Experimental results

## MnBr2
Measured results
heat of fusion: 33.48 kJ/mol

## MgBr2 (hexagonal)
Measured results
heat of fusion: 39.3 kJ/mol

## V2O5
Measured results
heat of fusion: 65.2 kJ/mol

## TlSe
Measured results
heat of fusion: 19.66 kJ/mol